Measured properties

formula & method & unit cell \\
\hline
RbTa(PO4)2 & experiment & a = 8.61 Å, b = 5.216 Å, c = 8.42 Å \\
AlO(OH) (boehmite) & experiment & a = 2.868 Å, b = 12.232 Å, c = 3.695 Å \\
BC3 (cubic, diamond-like, after laser heating at 25 GPa, broad peaks, uncertainty 0.165 A) & experiment & a = 3.619 Å \\
Ba3Si2Nb20.8O44 (P-3) & experiment & a = 7.774 Å, c = 16.765 Å \\
Ti38Mn50V12 (P63/mmc, C14 Laves) & experiment & a = 4.881 Å, c = 7.971 Å \\
Cu2ZnSnS4 (I-4, powder, kesterite, c/a taken as 2) & experiment & a = 5.407 Å \\
Ta5Si3 (tetragonal, second form) & experiment & a = 6.503 Å, c = 11.849 Å \\
NbBr4 (orthorhombic) & experiment & c = 12.85 Å \\
Ag6Hg0.897SiS5.897 (cubic) & experiment & a = 10.505 Å \\
Li2CdSiO4 (orthorhombic) & experiment & a = 6.479 Å, b = 10.715 Å, c = 5.119 Å \\
Yb2.75C60 (orthorhombic) & experiment & a = 27.874 Å, b = 27.98 Å, c = 27.873 Å \\
PdBiSe (padmaite) & experiment & a = 6.448 Å \\
Mn3.352Cr0.648N0.838 (powder, perovskite type) & experiment & a = 3.843 Å \\
InVO4 (CrVO4-type) & experiment & a = 5.738 Å, b = 8.492 Å, c = 6.582 Å \\
Na5V3F14 (P4/mnc, chiolite type) & experiment & a = 7.33 Å, c = 10.36 Å \\
Cu2SiSe3 (α, tetragonal) & experiment & a = 5.55 Å, c = 10.718 Å \\
FeSO4F (monoclinic, chemically delithiated from LiFeSO4F) & experiment & a = 7.304 Å, b = 7.075 Å, c = 7.312 Å \\
TiBe12 (I4/mmm, ThMn12 type) & experiment & a = 7.36 Å, c = 4.195 Å \\
As2Se3 (orpiment type, P21/c setting) & experiment & a = 4.3 Å, b = 9.94 Å, c = 12.84 Å \\
MnS (Fm-3m, α, rock-salt (B1), above the Neel temperature) & experiment & a = 5.223 Å \\
Na0.01WO3 (monoclinic, approximate, 298 K) & experiment & a = 7.31 Å, b = 7.48 Å, c = 3.83 Å \\
NaAlSi2O6(H2O) (Ia-3d, analcime (disordered), minor Ca and K substitution for Na) & experiment & a = 13.73 Å \\
Rb (Im-3m, bcc, 263 K) & experiment & a = 5.66 Å \\
BaFe12O19 (magnetoplumbite) & experiment & a = 5.87 Å, c = 23.02 Å \\
Ca2Mg5Si8O22(OH)2 (tremolite, 298 K) & experiment & a = 9.84 Å, b = 18.052 Å, c = 5.275 Å \\
CaMgSiO4 (monticellite (olivine type), synthetic) & experiment & a = 4.815 Å, b = 11.108 Å, c = 6.37 Å \\
Al2TiO5 (orthorhombic, axes labelled with c as the short axis) & experiment & a = 9.433 Å, b = 9.641 Å, c = 3.593 Å \\
CaSO4(H2O)2 (gypsum) & experiment & a = 5.678 Å, b = 15.2 Å, c = 6.52 Å \\
Sr2ScNiPO3 (P4/nmm, polycrystal) & experiment & a = 4.027 Å, c = 15.31 Å \\
Sc2S3 & experiment & a = 10.41 Å, b = 7.38 Å, c = 22.05 Å \\
Zr (hexagonal) & experiment & a = 3.23 Å \\
YLaPbSi2S8 (trigonal) & experiment & a = 8.95 Å, c = 26.489 Å \\